Researchers measured MnAlF5 and found that its Néel temperature is 2.35 K.
When Cr7S8 (approximate) is measured, the Néel temperature is 125 K.
Researchers measured ErBa2Cu4O8 (powder, Er ordering, approximate) and found that its Néel temperature is 0.49 K.
Researchers measured Mn3Zn0.96N (polycrystal, antiperovskite, first-order transition) and found that its Néel temperature is 185.43 K.
When La0.5Ca0.5MnO3 (CE-type, coincides with charge ordering, from ferromagnetic state) is measured, the Néel temperature is 135 K.
Researchers measured LuCrO3 and found that its Néel temperature is 111 K.
When UO2 (Fm-3m, fluorite) is measured, the Néel temperature is 30.4 K.
Researchers measured Cs2NaHoF6 (magnetic transition, possibly partly hyperfine induced) and found that its Néel temperature is 0.62 K.
Researchers measured FePS3 (exfoliated layers, bulk to monolayer) and found that its Néel temperature is 118 K.
When BaCu2Si2O7 is measured, the Néel temperature is 9.2 K.
Researchers measured Sc7Cl12C and found that its Néel temperature is 15 K.
When Li3Ni2SbO6 (C2/m, polycrystal, approximate, susceptibility maximum at 0.1 T) is measured, the Néel temperature is 15 K.
Researchers measured GdBa2Cu3O6.5 (rare-earth sublattice ordering, for Gd) and found that its Néel temperature is 2.24 K.
When GdMo6S8 is measured, the Néel temperature is 0.85 K.
Researchers measured Dy (antiferromagnetic to paramagnetic transition) and found that its Néel temperature is 176 K.
Researchers measured FeF3 (FeF3 type) and found that its Néel temperature is 363 K.